Experimental results

composition & method & bond length [Å] \\
\hline
LaIr4B4 (P42/n, NdCo4B4 type, shortest metal-metal distance, for Ir-Ir) & experiment & 2.82 \\
RuBr3 (for Ru-Br) & experiment & 2.47 \\
Zn2Mo3O8 (Mo1-O2 bond, for Mo-O) & experiment & 1.928 \\
KHCO3 (for O-H) & experiment & 1.023 \\
Cs2Mn3S4 (orthorhombic, shortest Mn-Mn contacts, not the Mn-S bond, for Mn-Mn) & experiment & 2.68 \\
GaPO4 (P3121, low-quartz, two shorter of four bonds, for Ga-O) & experiment & 1.81 \\
Li (for Li-Li) & experiment & 3 \\
Sr2Si5N8 (Pmn21, shortest Sr(2)-N bond, Sr(2)-N(1), for Sr-N) & experiment & 2.542 \\
CuMo6Se8 (R-3, rhombohedral, shortest intracluster distance, within Mo3 triangle, for Mo-Mo) & experiment & 2.691 \\
RuO2 (P42/mnm, rutile, for Ru-O) & experiment & 1.97 \\
LiOH (P4/nmm, for O-H) & experiment & 0.981 \\
Hg (β (body-centred tetragonal), form produced under pressure, stable below 79 K, for Hg-Hg) & experiment & 2.83 \\